Values from experiment

- MnNb2O6 (columbite): unit cell (experimental) a = 14.424 Å, b = 5.761 Å, c = 5.084 Å
- Ni3N (hcp): unit cell (experimental) a = 2.667 Å, c = 4.312 Å
- Ba6NiMn4O15 (modulated BaNiO3-related, modulated structure with two c-axis subcell repeats): unit cell (experimental) a = 10.044 Å
- Cr2FeO4 (cubic): unit cell (experimental) a = 8.377 Å
- Sm0.32La0.69Sc2.98(BO3)4 (R32, powder, huntite, flux-grown crystal, composition by XRF at crystal centre (edge slightly Sm-richer)): unit cell (experimental) a = 9.823 Å, c = 7.975 Å
- Ca10.5(P0.8V0.2O4)7 (R3c, powder, whitlockite-type): unit cell (experimental) a = 10.444 Å, c = 37.379 Å
- Pu (β, I2/m cell, high-temperature phase, above 125 C): unit cell (experimental) a = 9.284 Å, b = 10.463 Å, c = 7.859 Å
- Ta (Im-3m, bcc, 298 K): unit cell (experimental) a = 3.298 Å
- Pd2Si (P-62m, C22): unit cell (experimental) a = 6.49 Å, c = 3.43 Å
- Ni3Sn4 (Ni3Sn4 type): unit cell (experimental) a = 12.193 Å
- Ca7Mg(SiO4)4 (bredigite): unit cell (experimental) a = 10.909 Å, b = 18.34 Å, c = 6.739 Å
- TiO (α (monoclinic), A2/m cell setting, 298 K): unit cell (experimental) a = 5.855 Å, b = 9.34 Å, c = 4.142 Å
- Al70.6Ni22.7Co6.7 (decagonal quasicrystal, basic Ni-rich, period along tenfold axis, rounded, along c): unit cell (experimental) c = 4 Å
- La2Ir3Ge5 (U2Co3Si5 type): unit cell (experimental) a = 10.218 Å, b = 12.06 Å, c = 6.091 Å
- (NH4)2(HSO4)(H2PO4): unit cell (experimental) a = 7.723 Å, b = 7.54 Å, c = 7.482 Å
- SrAl4 (I4/mmm, D1_3): unit cell (experimental) a = 4.45 Å
- AlLi3P2 (orthorhombically deformed C1 superstructure): unit cell (experimental) a = 11.47 Å, b = 11.61 Å, c = 11.73 Å
- ZnCr2S2Se2 (Fd-3m, powder, spinel): unit cell (experimental) a = 10.23 Å
- Sb2Se3: unit cell (experimental) a = 11.62 Å, b = 11.77 Å, c = 3.962 Å
- TiSe2 (P-3m1, 1T): unit cell (experimental) a = 3.542 Å, c = 6.015 Å
- La2PbSe4 (cubic): unit cell (experimental) a = 9.106 Å
- NiAl (Pm-3m, B2, kappa-iii precipitate in cast nickel-aluminium bronze): unit cell (experimental) a = 2.88 Å
- FeS (P63/mmc, NiAs type): unit cell (experimental) a = 3.438 Å, c = 5.88 Å
- Zn0.9881Mn0.0119S (F-43m, zincblende, annealed at 850 C): unit cell (experimental) a = 5.412 Å